Values from experiment

In the laboratory, Li3N (hexagonal, shortest Li-N distance, Li with two N neighbours, for Li-N) shows a bond length of 1.9 Å.

In the laboratory, Si3N4 (P31c, α, mean over coordination shell, for Si-N) shows a bond length of 1.7 Å.

In the laboratory, GeSe2 (amorphous, for Ge-Se) shows a bond length of 2.4 Å.

In the laboratory, MnI2 (P-3m1, CdI2 type, for Mn-I) shows a bond length of 3 Å.

According to lab measurements, AmO2 (Fm-3m, fluorite, for Am-O) has a bond length of 2.3 Å.

According to lab measurements, Dy14(C2)2O2I24 (P-1, shortest Dy-Dy distance, for Dy-Dy, 293 K) has a bond length of 3.4 Å.

According to lab measurements, TiO2 (P42/mnm, rutile, shorter of two distances, four bonds, for Ti-O) has a bond length of 1.9 Å.

According to lab measurements, (NH4)2Cu(SO4)2(H2O)6 (axial Cu-O in apparently compressed CuO6 octahedron, for Cu-O) has a bond length of 2 Å.

According to lab measurements, TaS3 (P21/m, monoclinic, S(7)-S(9) pair, for S-S) has a bond length of 2.1 Å.

According to lab measurements, LiBr (Fm-3m, NaCl structure, for Li-Br) has a bond length of 2.7 Å.

In the laboratory, Y (Im-3m, bcc, high-temperature phase, above 1460 C, for Y-Y) shows a bond length of 3.6 Å.

In the laboratory, Yb (Im-3m, β, bcc (W type), phase stable above 1005 K, for Yb-Yb) shows a bond length of 3.9 Å.